Experiment gives Mg(OH)Cl (298 K) a heat capacity of 74.1 J/(mol K).
Experiments find that Pb (rounded mean value near room temperature, 298 K) has a heat capacity of 24.9 J/(mol K).